| formula | diffusion prefactor D0 [cm²/s], measured |
|---|---|
| Si (intrinsic diffusivity, used in concentration-dependent diffusion relations, for As) | 22.9 |
| Fe (Fm-3m, fcc, for C) | 0.12 |
| Co0.938Ni0.062 (for Co, 1486 to 1641 K) | 7.4 |
| Fe (Im-3m, polycrystal, δ, for Co, 1701 to 1794 K) | 6.38 |
| Si (interstitial oxygen, best fit to data from 330 C to melting point, for O) | 0.17 |
| Al (for H) | 0.61 |
| Si (extrinsic, p > ni; D = D0 exp(-Ea/kT)(p/ni), for B) | 1.52 |
| Fe (bcc, for Fe) | 1.39 |
| Fe (for H) | 0.001 |
| Pu0.966Ga0.034 (polycrystal, δ, 1.0 wt% Ga, for Pu, 613 to 781 K) | 76.4 |
| K (Im-3m, bcc, for K) | 0.16 |
| W (high-energy term of two-exponential fit, for W, 1703 to 3413 K) | 46 |